ThC (cubic, atomization energy from thermochemical data at 298 K, 298 K) | measured | cohesive energy 7.35 eV per atom
GaP (F-43m, sphalerite, atomization enthalpy, 298 K) | measured | cohesive energy 3.69 eV per atom
Cu (298 K) | measured | cohesive energy 3.63 eV per atom
I (enthalpy of atomisation at 298 K, 298 K) | measured | cohesive energy 1.11 eV per atom
SrCl2 | measured | cohesive energy 4.23 eV per atom
FeF3 | measured | cohesive energy 4.25 eV per atom
Ru (P63/mmc, hcp) | measured | cohesive energy 6.74 eV per atom
Fe (Im-3m, α (bcc), 0 K) | measured | cohesive energy 4.29 eV per atom